{"formula": "MgO (particle motion along [1-10], along [110], 296 K)", "source": "measured", "transverse speed of sound [km/s]": 5.3}
{"formula": "Mg", "source": "measured", "transverse speed of sound [km/s]": 3.1}
{"formula": "Al (isotropic average)", "source": "measured", "transverse speed of sound [km/s]": 3.1}
{"formula": "SiO2 (quartz, displacement in (0001) plane, along c)", "source": "measured", "transverse speed of sound [km/s]": 4.7}
{"formula": "La", "source": "measured", "transverse speed of sound [km/s]": 1.5}
{"formula": "Mg", "source": "measured", "transverse speed of sound [km/s]": 3}
{"formula": "NaCl (isotropic average from single-crystal constants, 600 K)", "source": "measured", "transverse speed of sound [km/s]": 2.4}
{"formula": "Si (Fd-3m, diamond, slow shear mode TA1, along [110])", "source": "measured", "transverse speed of sound [km/s]": 4.7}
{"formula": "MgAl2O4 (spinel)", "source": "measured", "transverse speed of sound [km/s]": 5.7}
{"formula": "SiC (ceramic, sintered, 1273 K)", "source": "measured", "transverse speed of sound [km/s]": 7.4}
{"formula": "Si3N4 (P63/m, ceramic, β, textured, hot-pressed with 2.5% MgO; polarised along pressing axis, along perpendicular to hot-pressing axis)", "source": "measured", "transverse speed of sound [km/s]": 6.2}
{"formula": "Na0.5K0.5NbO3 (poled, 90° cut to poling axis)", "source": "measured", "transverse speed of sound [km/s]": 3.1}
{"formula": "Na0.42Ca0.58Al1.58Si2.42O8 (plagioclase, displacement along [0-11], along [011])", "source": "measured", "transverse speed of sound [km/s]": 4.9}
{"formula": "KCl (isotropic average)", "source": "measured", "transverse speed of sound [km/s]": 2.2}
{"formula": "MgSiO3 (enstatite)", "source": "measured", "transverse speed of sound [km/s]": 4.8}
{"formula": "SiO2 (quartz, isotropic medium value, 298 K)", "source": "measured", "transverse speed of sound [km/s]": 4.2}
{"formula": "RbCoF3 (Pm-3m, perovskite (cubic), Hill average from single-crystal constants, 295 K)", "source": "measured", "transverse speed of sound [km/s]": 2.9}
{"formula": "NaBr (polarised along [1-10], along [110], 293 K)", "source": "measured", "transverse speed of sound [km/s]": 2.1}
{"formula": "Al2O3 (R-3c, α-Al2O3, Hill average of single-crystal constants, 298 K)", "source": "measured", "transverse speed of sound [km/s]": 6.4}